Measured properties

Cu4Br2(OH)6 (monoclinic) was studied experimentally, and its density equals 4 g/cm³.

As measured, In is found to have a density of 7.32 g/cm³.

TiO2 (powder, rutile) was studied experimentally, and its density equals 4.1 g/cm³.

MgNH4PO4(H2O)6 (struvite) was studied experimentally, and its density equals 1.715 g/cm³.

As measured, TlFe(SO4)2(H2O)12 (alum) is found to have a density of 2.385 g/cm³.

As measured, Gd3Ga5O12 (Ia-3d, garnet, Nd-doped laser crystal) is found to have a density of 7.1 g/cm³.

As measured, Pd0.947Ru0.053 is found to have a density of 12 g/cm³.

BaCa2Si3O9 (walstromite, given as specific gravity) was studied experimentally, and its density equals 3.67 g/cm³.

CeB6 was studied experimentally, and its density equals 4.8 g/cm³.

I8Sb8Ge38 (X-ray density from lattice parameters) was studied experimentally, and its density equals 6.1 g/cm³.

PbWO4 (raspite, specific gravity, natural mineral, 298 K) was studied experimentally, and its density equals 8.46 g/cm³.

As measured, Cu5DyS4 (hexagonal) is found to have a density of 5.32 g/cm³.

As measured, Pb5(PO4)3Cl (P63/m, pyromorphite, natural mineral) is found to have a density of 7.04 g/cm³.

Fe (Fm-3m, γ (fcc), 1203 K) was studied experimentally, and its density equals 7.6 g/cm³.

SiO2 (Ibam, fibrous silica, approximate) was studied experimentally, and its density equals 1.97 g/cm³.

As measured, W is found to have a density of 19.21 g/cm³.

Te (A8) was studied experimentally, and its density equals 6.24 g/cm³.

As measured, Ni (Fm-3m, fcc, theoretical density from lattice, 293 K) is found to have a density of 8.908 g/cm³.

As measured, Pb0.9La0.1(Zr0.65Ti0.35)0.975O3 (ceramic) is found to have a density of 7.78 g/cm³.

As measured, NaNH4SeO4(H2O)2 (orthorhombic, 293 K) is found to have a density of 2.025 g/cm³.

Tl6Ge2Te6 (triclinic, X-ray density) was studied experimentally, and its density equals 7.68 g/cm³.

As measured, Mn is found to have a density of 7.475 g/cm³.

InAs (563 K) was studied experimentally, and its density equals 5.558 g/cm³.

SiC (ceramic, hot-pressed, average of commercial grades) was studied experimentally, and its density equals 3.2 g/cm³.

NaH2PO4(H2O) (printed as relative density) was studied experimentally, and its density equals 2.04 g/cm³.

AsS (P21/c, realgar, calculated from cell) was studied experimentally, and its density equals 3.59 g/cm³.

Be (P63/mmc, HCP, 298 K) was studied experimentally, and its density equals 1.85 g/cm³.

As measured, SiC (P63mc, 4H, 288 K) is found to have a density of 3.208 g/cm³.

Ta2O5 (film, textured sputtered film) was studied experimentally, and its density equals 8.6 g/cm³.

As measured, CuSe (klockmannite (α)) is found to have a density of 5.99 g/cm³.

Mg2Pb (Fm-3m, antifluorite) was studied experimentally, and its density equals 5.1 g/cm³.

As measured, CaAl12O19 (P63/mmc, hibonite) is found to have a density of 3.69 g/cm³.